Measured properties

[experimental] Zn4(PO4)2(OH)2(H2O)3 (spencerite): density = 3.1 g/cm³
[experimental] Ti2ZrHf0.5VNb0.5 (polycrystal, bcc, as-cast, 298 K): density = 6.7 g/cm³